Experiments find that CdTe (F-43m, sphalerite) has a static permittivity of 9.65.

Experiments find that Ga0.1Al0.9PO4 (clamped, at 30 MHz, along c) has a static permittivity of 4.99.

Experiments find that Mg3B7O13Cl (at 500 kHz, along a, 298 K) has a static permittivity of 14.1.

Experiment gives BaTi4O9 (ceramic, orthorhombic, microwave frequency) a static permittivity of 38.

Experiments find that BaTiO3 (ceramic, poled, constant stress, along poling axis, along c) has a static permittivity of 1700.

Experiments find that KAlSi3O8 (adularia, at 0.25 to 1 m wavelength, along principal axis I in the ac plane, 42.5 deg from c) has a static permittivity of 5.33.